Measured properties

Cu8AgBi13S24 (cuprobismutite) was studied experimentally, and its monoclinic angle β equals 100 °. As measured, ZrSe3 (ZrSe3 type, variant A) is found to have a monoclinic angle β of 97 °.